Laboratory data

According to lab measurements, Gd (4d, for Gd) has a core-level binding energy of 140.4 eV.

According to lab measurements, Fe (2p3/2, metal under thin anodic oxide layer, for Fe) has a core-level binding energy of 707 eV.

In the laboratory, BiOCl0.5Br0.5 (powder, 1s, lattice oxygen, nanosheets, for O) shows a core-level binding energy of 530.2 eV.

According to lab measurements, Mo0.9Re0.1S2 (2p3/2, S unconnected to any Re atom, for S) has a core-level binding energy of 162.5 eV.

According to lab measurements, Cu2O (1s, for O) has a core-level binding energy of 530.3 eV.

In the laboratory, Pt0.2Au0.8 (4f7/2, for Au) shows a core-level binding energy of 84 eV.

According to lab measurements, Yb(IO3)3 (4d5/2, for Yb) has a core-level binding energy of 188.9 eV.

According to lab measurements, ThO2 (1s, referenced to C 1s at 285.0 eV, for O) has a core-level binding energy of 530.2 eV.

In the laboratory, LiF (1s, relative to vacuum, charging corrected, for Li) shows a core-level binding energy of 60.7 eV.

According to lab measurements, Al2O3 (amorphous, film, Al 2p3/2, ultrathin native oxide on Al, for Al) has a core-level binding energy of 74.27 eV.

In the laboratory, KNO3 (1s, for O) shows a core-level binding energy of 532.7 eV.

In the laboratory, NiO (2p3/2, for Ni) shows a core-level binding energy of 853.5 eV.

In the laboratory, Pd (3d5/2, bulk component, Zn/Pd, annealed at 540 K, for Pd) shows a core-level binding energy of 335.43 eV.

In the laboratory, In (3d5/2, for In) shows a core-level binding energy of 444.2 eV.

In the laboratory, Cu0.6Pd0.4 (3d3/2, for Pd) shows a core-level binding energy of 340.4 eV.

In the laboratory, Ti3SiC2 (2p, for Ti) shows a core-level binding energy of 454 eV.